Values from experiment

Al6Si2O13 (mullite, along c, 573 to 1273 K) by measurement -> linear thermal expansion coefficient 5.8 10⁻⁶/K
Au (soft, 273 to 373 K) by measurement -> linear thermal expansion coefficient 14 10⁻⁶/K
ZnO (hexagonal, 298 to 1473 K) by measurement -> linear thermal expansion coefficient 7 10⁻⁶/K
Pr0.6Sr0.4Co0.8Fe0.2O3 (mean above room temperature) by measurement -> linear thermal expansion coefficient 20 10⁻⁶/K
KH2PO4 (along c, 298 K) by measurement -> linear thermal expansion coefficient 44 10⁻⁶/K
Ni0.92Si0.08 (well-annealed alloy, provisional value, 293 K) by measurement -> linear thermal expansion coefficient 13 10⁻⁶/K
Al (300 to 873 K) by measurement -> linear thermal expansion coefficient 30 10⁻⁶/K
Ge (607 K) by measurement -> linear thermal expansion coefficient 6.8 10⁻⁶/K
La0.94Sr0.05MnO3 (298 to 1373 K) by measurement -> linear thermal expansion coefficient 12 10⁻⁶/K
Ta5Si3 (hexagonal Nowotny, in the basal plane, 293 to 1273 K) by measurement -> linear thermal expansion coefficient 6.3 10⁻⁶/K
Xe (monolayer, solid, lateral expansion of monolayer adsorbed on Ag(111), cryogenic, from 25 K up, in the basal plane) by measurement -> linear thermal expansion coefficient 200 10⁻⁶/K
Cr2O3 (R-3c, corundum, above Néel temperature, along a) by measurement -> linear thermal expansion coefficient 7.1 10⁻⁶/K
UO2 (mean over range, 273 to 1273 K) by measurement -> linear thermal expansion coefficient 10 10⁻⁶/K
SrO (ceramic) by measurement -> linear thermal expansion coefficient 14 10⁻⁶/K
TiB2 (hexagonal) by measurement -> linear thermal expansion coefficient 8.3 10⁻⁶/K
Nb2AlC (ceramic) by measurement -> linear thermal expansion coefficient 8.1 10⁻⁶/K
LiH (polycrystal, mean, pressed rods, 300 to 366 K) by measurement -> linear thermal expansion coefficient 32 10⁻⁶/K
ZrO2 (ceramic, technical ceramic) by measurement -> linear thermal expansion coefficient 10 10⁻⁶/K
Lu2W3O12 (orthorhombic, along b, 473 to 1073 K) by measurement -> linear thermal expansion coefficient -2.9 10⁻⁶/K
Pd (273 to 373 K) by measurement -> linear thermal expansion coefficient 12 10⁻⁶/K
Al6Si2O13 (mullite, approximate mean, 293 to 1673 K) by measurement -> linear thermal expansion coefficient 4.5 10⁻⁶/K
SiO2 (low quartz, in the basal plane, 273 to 683 K) by measurement -> linear thermal expansion coefficient 18 10⁻⁶/K
ZnO (P63mc, wurtzite, along c, 298 K) by measurement -> linear thermal expansion coefficient 2.9 10⁻⁶/K
NaCl (Fm-3m, NaCl structure, 283 K) by measurement -> linear thermal expansion coefficient 40 10⁻⁶/K